Values from experiment

formula, source, elastic constant C11 [GPa]
C, lab-measured, 1070
Nb (553 K), lab-measured, 230.72